Pt (fcc, for Pt) was studied experimentally, and its activation energy of diffusion equals 68.1 kcal/mol. As measured, Au (for Au) is found to have an activation energy of diffusion of 42.26 kcal/mol.